compound & method & static permittivity \\
\hline
Ba4.5Sm8.1La0.9Ti18O54 (ceramic, at about 3 GHz, 298 K) & experiment & 82.5 \\
PbZr0.55Ti0.45O3 (film, approximate maximum, sputtered 600-900 nm film on Pt/sapphire) & experiment & 900 \\
SrZr0.955Ti0.045O3 (ceramic, at 1.6 kHz, 293 K) & experiment & 36.1 \\
CdTe (polished on pitch, 80 K) & experiment & 10.5 \\
Pb0.5Ca0.5Fe0.5Ta0.5O3 (ceramic, microwave frequency) & experiment & 84 \\
Si (Fd-3m, diamond, approximate) & experiment & 11.7 \\
NaAlSi3O8 (albite) & experiment & 5.63 \\
ZrSiO4 (zircon, in the basal plane) & experiment & 12.6 \\
SiO2 (amorphous, at 1 kHz, 573 K) & experiment & 4 \\
AgInSe2 (I-42d, chalcopyrite, in the basal plane) & experiment & 11.94 \\
K2Mn2(SO4)3 (P213, langbeinite type, at 10 kHz) & experiment & 8.4 \\
MgNb2O6 (5 to 500 kHz, along b, 298 K) & experiment & 20.9 \\